Values from experiment

According to lab measurements, Ag0.9La3SiS7 (hexagonal) has a unit cell of a = 10.417 Å, c = 5.782 Å. In the laboratory, FeO(OH) (lepidocrocite (γ), Bbmm setting) shows a unit cell of a = 12.4 Å, b = 3.87 Å, c = 3.06 Å. According to lab measurements, Zr3As2 (anti-Sb2S3 type) has a unit cell of a = 10.535 Å, b = 3.719 Å, c = 10.31 Å. In the laboratory, MnTe2 (Pa-3, pyrite type) shows a unit cell of a = 6.952 Å. In the laboratory, Bi3Ti1.5W0.5O9 (powder, Aurivillius, orthorhombic A2_1am, 298 K) shows a unit cell of a = 5.402 Å, b = 5.373 Å, c = 24.939 Å. In the laboratory, ZrV2 (Fd-3m, C15) shows a unit cell of a = 7.442 Å. According to lab measurements, AlP (300 K) has a unit cell of a = 5.47 Å. According to lab measurements, Zn2InTe3Cl (cubic) has a unit cell of a = 6.115 Å. In the laboratory, TlI (orthorhombic) shows a unit cell of a = 5.251 Å, b = 4.579 Å, c = 12.946 Å. According to lab measurements, HoB6 (Pm-3m, simple cubic CsCl structure) has a unit cell of a = 4.096 Å. According to lab measurements, BaGa2SiS6 (trigonal) has a unit cell of a = 9.554 Å, c = 8.65 Å. According to lab measurements, NaCa2Fe5Si7AlO22(OH)2 (ferro-edenite) has a unit cell of a = 9.999 Å, b = 18.217 Å, c = 5.311 Å. According to lab measurements, Fe2O3 (β, cubic) has a unit cell of a = 9.404 Å. In the laboratory, NaBF4 (orthorhombic) shows a unit cell of a = 6.25 Å, b = 6.77 Å, c = 6.82 Å. According to lab measurements, Nb0.9Ti0.1 (polycrystal, bcc, cold-worked wire) has a unit cell of a = 3.3 Å. According to lab measurements, RbZn(HSeO3)2Cl (monoclinic) has a unit cell of a = 6.479 Å, b = 6.11 Å, c = 10.741 Å. According to lab measurements, PtO2 (powder, β, CaCl2 type) has a unit cell of a = 4.488 Å, b = 4.533 Å, c = 3.138 Å. In the laboratory, Mn (complex bcc) shows a unit cell of a = 8.912 Å. In the laboratory, V55Fe6.4Ti22.5Cr16.1 (Im-3m, bcc) shows a unit cell of a = 3.046 Å. According to lab measurements, Pa (β, cI2, above 1170 °C) has a unit cell of a = 3.81 Å. According to lab measurements, Pb10Ge3Se3O24F2 (P63/m, powder, apatite) has a unit cell of a = 10.31 Å. According to lab measurements, BiOF (P4/nmm, PbFCl type) has a unit cell of a = 3.748 Å, c = 6.224 Å. In the laboratory, UAsTe (I4/mmm, UGeTe type) shows a unit cell of a = 4.151 Å, c = 17.27 Å. According to lab measurements, Fe3Si2O5(OH)4 (P31m, greenalite) has a unit cell of a = 5.598 Å, c = 7.213 Å.